Values from experiment

In the laboratory, HoRh2Si2 (for Ho) shows an ordered moment of 8.8 μB.
In the laboratory, K2IrCl6 (Fm-3m, antifluorite, total moment per Ir ion including 28% transferred to Cl ligands, from form-factor fit, for Ir, along c, 1.75 K) shows an ordered moment of 0.8 μB.
In the laboratory, TmCo2Si2 (for Tm) shows an ordered moment of 6.2 μB.
In the laboratory, Fe2SiO4 (Pnma, fayalite, M1 site, canted, for Fe, 35 K) shows an ordered moment of 2.6 μB.